As measured, AlAs (F-43m, zincblende) is found to have a heat capacity of 45.8 J/(mol K).
CaSO4 was studied experimentally, and its heat capacity equals 106 J/(mol K).
As measured, C (graphite) is found to have a heat capacity of 8.61 J/(mol K).
As measured, CuO (300 K) is found to have a heat capacity of 42.36 J/(mol K).
As measured, Pt0.442Rh0.558 (300 K) is found to have a heat capacity of 22.8 J/(mol K).
As measured, Mn (mean over range, 273 to 373 K) is found to have a heat capacity of 26.89 J/(mol K).
CaAl2Si2O8 (anorthite) was studied experimentally, and its heat capacity equals 207 J/(mol K).
SiC (298.15 K) was studied experimentally, and its heat capacity equals 26.3 J/(mol K).
As measured, TiF3 (298 K) is found to have a heat capacity of 92.04 J/(mol K).
As measured, Al is found to have a heat capacity of 24.36 J/(mol K).
As measured, BP (300 K) is found to have a heat capacity of 29.6 J/(mol K).
Sr (298 K) was studied experimentally, and its heat capacity equals 26 J/(mol K).
CuCl2 (298 K) was studied experimentally, and its heat capacity equals 71.88 J/(mol K).
As measured, Sn (white, 293 K) is found to have a heat capacity of 26.7 J/(mol K).
CaO (298 K) was studied experimentally, and its heat capacity equals 42.12 J/(mol K).
As measured, V (mean over 0-100 °C, 273 to 373 K) is found to have a heat capacity of 25.5 J/(mol K).
As measured, Ca3(PO4)2 (β, 298 K) is found to have a heat capacity of 236 J/(mol K).
BeO (hexagonal, 298 K) was studied experimentally, and its heat capacity equals 25.45 J/(mol K).
Ba (Im-3m, bcc, 293 K) was studied experimentally, and its heat capacity equals 27.172 J/(mol K).
As measured, ZnSe (CVD material, 296 K) is found to have a heat capacity of 49 J/(mol K).
As measured, BN (h-BN, 300 K) is found to have a heat capacity of 19.92 J/(mol K).
As measured, Al (323 K) is found to have a heat capacity of 24.43 J/(mol K).
As measured, Nd2O3 (polycrystal, 291.02 K) is found to have a heat capacity of 110.5 J/(mol K).
Be (hexagonal) was studied experimentally, and its heat capacity equals 17 J/(mol K).
As measured, Fe (273 K) is found to have a heat capacity of 24.55 J/(mol K).
Ti (P63/mmc, cph, mean over 0-100 C, 273 to 373 K) was studied experimentally, and its heat capacity equals 25.3 J/(mol K).
As measured, AuCl (I41/amd, 298 K) is found to have a heat capacity of 48.7 J/(mol K).
Ho (P63/mmc, hcp) was studied experimentally, and its heat capacity equals 28 J/(mol K).
Mn (300 K) was studied experimentally, and its heat capacity equals 26.4 J/(mol K).
As measured, CaF2 (Fm-3m, fluorite, 293 K) is found to have a heat capacity of 68.61 J/(mol K).
La2O3 (298 K) was studied experimentally, and its heat capacity equals 108.78 J/(mol K).
Mg (273 to 373 K) was studied experimentally, and its heat capacity equals 25.5 J/(mol K).